Laboratory data

[lab-measured] LiF: Poisson's ratio = 0.225
[lab-measured] FeS2 (pyrite): Poisson's ratio = 0.16